LiTaO3 (unclamped, in the basal plane) by measurement -> static permittivity 53.6
Al2O3 (film, anodic oxidation) by measurement -> static permittivity 8
Na0.88Bi0.12Nb0.88Ni0.06Zr0.06O3 (ceramic) by measurement -> static permittivity 600
Bi3.25Nd0.75Ti3O12 (ceramic) by measurement -> static permittivity 148